- TiO2 (P42/mnm, rutile, for O): activation energy of diffusion (experimental) 60 kcal/mol
- Nb0.6Ta0.4 (chemical interdiffusion, for Nb, 2273 to 2653 K): activation energy of diffusion (experimental) 84 kcal/mol
- Sn (I41/amd, β, for Sn, in the basal plane, 433 to 499 K): activation energy of diffusion (experimental) 25.1 kcal/mol
- Ni (chemical diffusion, 0-12 at% Cr, for Cr, 1273 to 1573 K): activation energy of diffusion (experimental) 61.44 kcal/mol